Measurements on Mg2SiO4 (forsterite) yield an elastic constant C23 of 73 GPa. Measurements on Na2SO4 (orthorhombic) yield an elastic constant C23 of 17 GPa. By experiment, one obtains for K2SO4 (orthorhombic, 293 K) an elastic constant C23 of 20 GPa. By experiment, one obtains for Co2SiO4 (500 K) an elastic constant C23 of 100 GPa. Measurements on Na2SO4 (thenardite, 298 K) yield an elastic constant C23 of 17 GPa. Measurements on BaSO4 (barite, 298 K) yield an elastic constant C23 of 30 GPa. Measurements on HIO3 (orthorhombic, 298 K) yield an elastic constant C23 of 5.5 GPa.